Laboratory data

- Pt (given as conductivity, 298 K): resistivity (experimental) 10.6 μΩ cm
- Be (99.99 wt% pure, in the basal plane, 190 K): resistivity (experimental) 1.03 μΩ cm
- Zr59Rh41 (amorphous, film, 300 K): resistivity (experimental) 187 μΩ cm
- Pt0.8987Ir0.1013: resistivity (experimental) 24.5 μΩ cm
- Cr3B2 (293 K): resistivity (experimental) 116 μΩ cm
- Ta (ideal, residual resistivity subtracted, 295 K): resistivity (experimental) 13.1 μΩ cm
- Pb (573.2 K): resistivity (experimental) 47 μΩ cm
- Pb (printed as conductivity, 273 K): resistivity (experimental) 19.2 μΩ cm
- Ru (293 K): resistivity (experimental) 7.595 μΩ cm
- Os (P63/mmc, hcp, 293 K): resistivity (experimental) 8.123 μΩ cm
- Co (film, lowest reported thin-film value, 295 K): resistivity (experimental) 5.4 μΩ cm
- NbSi2 (film, metal on polysilicon, sintered at 900 C): resistivity (experimental) 50 μΩ cm
- TaSe2 (electrical conductivity, 298 K): resistivity (experimental) 400 μΩ cm
- Mo (bcc, ideal (bulk) value): resistivity (experimental) 5.4 μΩ cm
- Rb (polycrystal, 273.2 K): resistivity (experimental) 11 μΩ cm
- Au (bonding wire): resistivity (experimental) 2.3 μΩ cm
- VSi2 (P6222, CrSi2 type, in the basal plane, 298 K): resistivity (experimental) 59.6 μΩ cm
- Sm (residual resistivity subtracted, 295 K): resistivity (experimental) 99 μΩ cm
- Pt0.761Ru0.239 (composition converted from weight percent): resistivity (experimental) 46 μΩ cm
- Co (along c, 300 K): resistivity (experimental) 10.3 μΩ cm
- NbTe2 (ceramic, sintered bar, 300 K): resistivity (experimental) 260 μΩ cm
- Be (273 K): resistivity (experimental) 2.8 μΩ cm
- Pt (bulk value): resistivity (experimental) 10.7 μΩ cm
- MoSi2 (film, silicide film formed at 1000 C): resistivity (experimental) 100 μΩ cm
- Tl (273 K): resistivity (experimental) 16.1 μΩ cm
- Nb (273 K): resistivity (experimental) 13.5 μΩ cm
- NbN0.80 (298 K): resistivity (experimental) 48.15 μΩ cm
- Ni3Al (Pm-3m, L1_2, smoothed values, 1000 K): resistivity (experimental) 73.02 μΩ cm
- Cu0.9555Sn0.0445 (polycrystal, 8 wt% Sn): resistivity (experimental) 13 μΩ cm
- W2C: resistivity (experimental) 80 μΩ cm
- Cu0.284Ni0.716 (alloy, composition converted from wt%, 300 K): resistivity (experimental) 42.34 μΩ cm
- Tl (heading says room temperature, text says near 0 C): resistivity (experimental) 17.2 μΩ cm